Values from experiment

compound & method & temperature slope of the gap [meV/K] \\
\hline
Sb2Se3 (Pnma) & experiment & -0.7 \\
MgGa2O4 (Fd-3m, spinel, up to 1400 °C) & experiment & -1.35 \\
SbSI (paraelectric, above the Curie temperature, absorption) & experiment & -0.9 \\
RbH3(SeO3)2 (above transition near -118 C, optical absorption edge) & experiment & -0.47 \\
AlAs (F-43m, zincblende, indirect gap, 300 K) & experiment & -0.4 \\
SnS (indirect) & experiment & -0.405 \\
SiC & experiment & -0.33 \\
ZnTe & experiment & -0.41 \\
SiC (P63mc, 6H, linear fit above 300 K) & experiment & -0.33 \\
GaP (from fit to gap versus temperature, 300 K) & experiment & -0.4 \\
Cu2O & experiment & -0.2 \\
KH3(SeO3)2 (optical gap, below transition at -62 C, optical absorption edge) & experiment & -0.24 \\
Hg0.774Cd0.226Te (optical absorption, 4.2 to 300 K) & experiment & 0.29 \\
As (amorphous, grey amorphous, 300 K) & experiment & -0.5 \\
HgTe (inverted gap, negative sign convention, 300 K) & experiment & 0.56 \\
Pt0.97S2 (P-3m1, trigonal, indirect optical gap) & experiment & -0.37 \\
GaAs (direct, zone-centre minimum) & experiment & -0.5 \\
GaSe (from shift of exciton absorption peak, exciton absorption) & experiment & -0.414 \\
PbSe & experiment & 0.51 \\
Bi2Te3 (rhombohedral) & experiment & -0.09 \\
InP (above 100 K) & experiment & -0.29 \\
In2Se3 (α) & experiment & -0.4 \\
Ga0.83In0.17As (polycrystal, direct gap, n-type, optical absorption) & experiment & -0.6 \\
SiC (P63mc, 6H, indirect gap, 223 to 623 K) & experiment & -0.38 \\
SnO2 (P42/mnm, rutile, 300 to 600 K) & experiment & -1.2 \\
PbTe & experiment & 0.45 \\
GaSb (direct, zone-centre minimum) & experiment & -0.35 \\
Ge (linear region near 300 K) & experiment & -0.39 \\
Si (indirect) & experiment & -0.28 \\
InP (Fe-doped) & experiment & -0.38 \\
PbTe (Fm-3m, NaCl type, direct gap) & experiment & 0.4 \\